Tm (293 K) by measurement -> heat capacity 28 J/(mol K)
KOH (crII, 298.15 K) by measurement -> heat capacity 65 J/(mol K)
FeCl2 by measurement -> heat capacity 77 J/(mol K)
Se (hexagonal, 293 K) by measurement -> heat capacity 25 J/(mol K)
VC0.88 (298.15 K) by measurement -> heat capacity 32 J/(mol K)
PbCO3 (cerussite, 298 K) by measurement -> heat capacity 87 J/(mol K)
Mn (β, 298 K) by measurement -> heat capacity 27 J/(mol K)
Au (fcc) by measurement -> heat capacity 26 J/(mol K)
Ca (Fm-3m, fcc, 293 K) by measurement -> heat capacity 25 J/(mol K)
CdCl2 (273 K) by measurement -> heat capacity 78 J/(mol K)
BeAl6O10 (298 K) by measurement -> heat capacity 262 J/(mol K)
MgZn2 (mean over 17-100 C, 290 to 373 K) by measurement -> heat capacity 75 J/(mol K)
Au (standard conditions) by measurement -> heat capacity 26 J/(mol K)
MoO3 by measurement -> heat capacity 75 J/(mol K)
K (solid) by measurement -> heat capacity 30 J/(mol K)
Pd (mean over 0-100 C, 273 to 373 K) by measurement -> heat capacity 27 J/(mol K)